Some typical values of the bandgap are 0 eV for Al2Lu and 5.6 eV for LaLuO3.